Experimental results

composition & method & formation enthalpy [kJ/mol] \\
\hline
CaCN2 (298 K) & experiment & -351 \\
ZrSi & experiment & -148 \\
BaF2 (298 K) & experiment & -1210 \\
ThOI2 (298.15 K) & experiment & -1000 \\
RbBH4 (298 K) & experiment & -246 \\
Mn2SiO4 (Pnma, olivine, 298.15 K) & experiment & -1730 \\
FeAs2 (orthorhombic) & experiment & -44 \\
Ta2C (298 K) & experiment & -198 \\
TaC (298.15 K) & experiment & -143 \\
HgS (298 K) & experiment & -58 \\
Li8ZrO6 (298 K) & experiment & -3560 \\
C (diamond, relative to graphite, 298 K) & experiment & 2.1 \\
Ag2O2 & experiment & -24 \\
BaBr2 (Pnma, C23, 298 K) & experiment & -754 \\
CoAl (cubic, 298 K) & experiment & -110 \\
AuSe (β, 298 K) & experiment & -3.9 \\
CaCO3 (calcite, 298 K) & experiment & -1210 \\
WI2 (298 K) & experiment & -4.2 \\
DyI3 (298 K) & experiment & -620 \\
Mg3N2 (298 K) & experiment & -460 \\
H6TeO6 (298 K) & experiment & -1300 \\
Li2Se & experiment & -402 \\
NH4N(NO2)2 (solid) & experiment & -151 \\
Ta2O5 (298 K) & experiment & -2090 \\
MgCl2 & experiment & -645 \\
HReO4 (298 K) & experiment & -762 \\
ZnCO3 (smithsonite, 298.15 K) & experiment & -813 \\
PtI2 (298 K) & experiment & -17 \\
CdS (greenockite) & experiment & -150 \\
K3Bi & experiment & -226 \\
Fe3C (α, 298 K) & experiment & 23 \\
SrF2 (298 K) & experiment & -1220 \\